Experimental results

Experiment gives Ba5Fe9S18 (P4/ncc, mean of 8 neighbours, for Ba-S) a bond length of 3.28 Å.
Experiments find that CrCl2 (Pnnm, for Cr-Cl) has a bond length of 2.4 Å.
Experiments find that TiN (shortest metal-metal distance, not Ti-N, for Ti-Ti) has a bond length of 3 Å.
Experiments find that WO2Cl2 (shortest of four unequal W-O distances, for W-O) has a bond length of 1.63 Å.
Experiment gives CdUO4 (Cmmm, powder, β, for Cd-O) a bond length of 2.32 Å.
Experiments find that NaBr (Fm-3m, rocksalt, for Na-Br) has a bond length of 2.985 Å.
Experiment gives InSb (F-43m, sphalerite (B3), for In-Sb) a bond length of 2.806 Å.
Experiment gives Nd0.9Pr0.1CrO3 (Pnma, polycrystal, orthorhombic perovskite, Cr-O2 bond, for Cr-O) a bond length of 1.963 Å.
Experiments find that Re (P63/mmc, hcp, for Re-Re) has a bond length of 2.755 Å.
Experiments find that Ni40Nb60 (amorphous, for Nb-Nb) has a bond length of 2.98 Å.
Experiments find that U3O8(OH)2 (short uranyl bond, pentagonal bipyramidal U site, for U-O) has a bond length of 1.76 Å.
Experiment gives SiF4 (I-43m, for Si-F) a bond length of 1.56 Å.